{"formula": "SrCO3 (strontianite, 298 K)", "source": "measured", "standard entropy [J/(mol K)]": 97.1}
{"formula": "Na2SO3 (hexagonal, 298 K)", "source": "measured", "standard entropy [J/(mol K)]": 146}
{"formula": "CsO2 (298 K)", "source": "measured", "standard entropy [J/(mol K)]": 142}
{"formula": "HgS (black, cubic, 298 K)", "source": "measured", "standard entropy [J/(mol K)]": 83.3}
{"formula": "MgSiO3 (clinoenstatite, 298.15 K)", "source": "measured", "standard entropy [J/(mol K)]": 67}
{"formula": "Na2Mg3Al2(Si4O11)2(OH)2 (glaucophane, 298 K)", "source": "measured", "standard entropy [J/(mol K)]": 535}
{"formula": "ThO2 (298 K)", "source": "measured", "standard entropy [J/(mol K)]": 65.2}
{"formula": "Hg2SO4 (298 K)", "source": "measured", "standard entropy [J/(mol K)]": 201}